- RbCl (300 K): elastic constant C12 (experimental) 6.2 GPa
- InAs (F-43m, zincblende, n-type, at 15 MHz, 298 K): elastic constant C12 (experimental) 45.26 GPa
- InSb (F-43m, zincblende): elastic constant C12 (experimental) 35.6 GPa
- CdS: elastic constant C12 (experimental) 53.2 GPa
- CsBr (295 K): elastic constant C12 (experimental) 9.03 GPa
- GaSb (cubic, 298 K): elastic constant C12 (experimental) 40.4 GPa
- LiTaO3 (constant electric field, 298 K): elastic constant C12 (experimental) 47 GPa
- Au: elastic constant C12 (experimental) 163.8 GPa
- GaAs (298 K): elastic constant C12 (experimental) 53.7 GPa
- RbBr: elastic constant C12 (experimental) 4.74 GPa
- TlCl (cubic, 298 K): elastic constant C12 (experimental) 15.5 GPa
- BaF2 (Fm-3m, frankdicksonite, 298 K): elastic constant C12 (experimental) 41 GPa